Measurements on Cs3V2Cl9 (P63/mmc) yield a unit cell of a = 7.24 Å, c = 17.94 Å. Measurements on LaP3O9(H2O)3 (P-6) yield a unit cell of a = 6.785 Å, c = 6.112 Å. Measurements on Am (Fm-3m, β, phase stable above 1347 K) yield a unit cell of a = 4.893 Å. By experiment, one obtains for Ni2U (P63/mmc, MgZn2 type (C14)) a unit cell of a = 4.97 Å, c = 8.25 Å. By experiment, one obtains for VO2 (P42/mnm, polycrystal, VO2 (R), rutile) a unit cell of a = 4.53 Å, c = 2.869 Å. Measurements on PrOBr (P4/nmm, PbFCl type) yield a unit cell of a = 4.071 Å, c = 7.487 Å. By experiment, one obtains for TiN (film, CVD coating on WC, under residual stress) a unit cell of a = 4.238 Å. By experiment, one obtains for C (P63/mmc, hexagonal graphite, average of several determinations, 293 K) a unit cell of a = 2.461 Å, c = 6.709 Å. Measurements on Ba2Cr4GeSe10 (triclinic) yield a unit cell of a = 7.13 Å, b = 9.581 Å, c = 12.778 Å. By experiment, one obtains for Bi3Ti1.5W0.5O9 (powder, n = 2 Aurivillius, orthorhombic A2_1am, 298 K) a unit cell of a = 5.402 Å, b = 5.372 Å, c = 24.94 Å. By experiment, one obtains for ThMn2Ge2 (I4/mmm, ThCu2Si2 type, 293 K) a unit cell of a = 4.085 Å, c = 10.924 Å. Measurements on BaNH (Fm-3m, NaCl type, structure type probable) yield a unit cell of a = 5.84 Å. Measurements on Na2Ca4(CO3)5 (P63mc, synthesized at 6 GPa) yield a unit cell of a = 10.374 Å, c = 6.259 Å. Measurements on YBa2Cu3O6.98 (film, c-oriented on MgO, oxygen content inferred from c) yield a unit cell of c = 11.69 Å. By experiment, one obtains for LaPb3 (Pm-3m, L1_2) a unit cell of a = 4.902 Å. By experiment, one obtains for Ca7.8Na2.16K0.72(H2O)46.08Si35.1Al18.9O108 (R-3m, levyne (LEV)) a unit cell of a = 13.338 Å, c = 23.014 Å.